Values from experiment

- Rh: elastic constant C44 (measured) 184 GPa
- Fe0.813Ga0.187: elastic constant C44 (measured) 123.1 GPa
- SiC (F-43m, 3C): elastic constant C44 (measured) 250 GPa
- MgY (Pm-3m): elastic constant C44 (measured) 39 GPa
- KF (Fm-3m, rocksalt): elastic constant C44 (measured) 12.5 GPa
- Gd: elastic constant C44 (measured) 20.8 GPa
- Fe (derived from measured Young's and shear moduli): elastic constant C44 (measured) 112 GPa
- Ga: elastic constant C44 (measured) 34.99 GPa
- Ni (rounded values): elastic constant C44 (measured) 120 GPa
- Ni (293 K): elastic constant C44 (measured) 124.7 GPa
- Se (at ultrasonic frequency): elastic constant C44 (measured) 18.3 GPa
- Mg2SiO4 (forsterite): elastic constant C44 (measured) 66.8 GPa